Tb3In5S12 (P21/m, monoclinic) by measurement -> density 5.4 g/cm³
PbCrO4 (crocoite) by measurement -> density 5.99 g/cm³
CdCr2S4 (Fd-3m, spinel, theoretical density of fully dense material) by measurement -> density 4.259 g/cm³
Hg (solid, solid just below melting point, approximate, 234 K) by measurement -> density 14.2 g/cm³
LiTaO3 by measurement -> density 7.45 g/cm³
HfSiO4 (I41/amd, hafnon) by measurement -> density 6.976 g/cm³
AgSCN (C2/c) by measurement -> density 3.746 g/cm³
Ce(SO4)2(H2O)8 (298 K) by measurement -> density 2.43 g/cm³